Be22Mo is a metallic conductor, and has no band gap.

What is the band gap of Be5Os? It has none, as it is a metal.